(In0.25Ga0.75)2O3 (film) by measurement -> band gap 4.5 eV
InSb by measurement -> band gap 0.2 eV
Fe2O3 (R-3c, α (corundum), electrical conductivity) by measurement -> band gap 2.0 eV
ZnS (F-43m, zincblende, direct) by measurement -> band gap 3.8 eV
AlSb (approximate) by measurement -> band gap 1.6 eV
Mo6S3Br6 (Cmcm, cleaved surface, p-type, scanning tunneling spectroscopy, 298 K) by measurement -> band gap 1.6 eV
GaAs (direct, 0 K) by measurement -> band gap 1.5 eV
Bi2Fe4O9 (electrospun nanofibres) by measurement -> band gap 2.1 eV
Bi2Te3 (R-3m, tetradymite type, approximate) by measurement -> band gap 0.2 eV
CdTe (unstressed) by measurement -> band gap 1.5 eV
TiO2 (approximate) by measurement -> band gap 3.1 eV
GaSe (from exciton series, V1-C1 transition, optical exciton spectra, 10 K) by measurement -> band gap 2.1 eV
CuInSe2 (I-42d, chalcopyrite) by measurement -> band gap 1.1 eV
InAs0.04Sb0.96 (film, melt-epitaxy epilayer on GaAs, carrier density versus temperature, 298 K) by measurement -> band gap 0.1 eV
CsGeI3 by measurement -> band gap 1.5 eV
Te (direct, 300 K) by measurement -> band gap 0.3 eV
CuGaS2 by measurement -> band gap 2.3 eV
BiTeBr by measurement -> band gap 0.5 eV
GaN (direct, 300 K) by measurement -> band gap 3.4 eV
CoSb2 (thermal gap, resistivity vs temperature, 450 to 600 K) by measurement -> band gap 0.2 eV
GaAs (intrinsic, 300 K) by measurement -> band gap 1.4 eV
Sm2S3 (I-43d, Th3P4 type, approximate) by measurement -> band gap 2.2 eV
Al2SiO5 (Pnnm, andalusite, normal-incidence specular reflectance, 300 K) by measurement -> band gap 9.2 eV
Cu3AsS4 (enargite) by measurement -> band gap 1.3 eV
GaP0.3As0.7 (polycrystal, 1e+17 carriers per cm³, direct, electroreflectance, 300 K) by measurement -> band gap 1.8 eV
InSb (F-43m, zincblende, direct, 0 K) by measurement -> band gap 0.2 eV
GaSb (intrinsic, 300 K) by measurement -> band gap 0.7 eV
Mg2Sn (indirect, 300 K) by measurement -> band gap 0.2 eV
AlP (F-43m, zinc blende, indirect, 2 K) by measurement -> band gap 2.5 eV
Na2W4O13 by measurement -> band gap 3.1 eV
ZnTe (zincblende) by measurement -> band gap 2.2 eV
Fe2O3 by measurement -> band gap 2.0 eV